Experimental results

formula, source, melting point [K]
TeBr2I2, lab-measured, 596.1
"Kr (solid, triple point)", lab-measured, 115.7
V2O5, lab-measured, 943
VC, lab-measured, 3005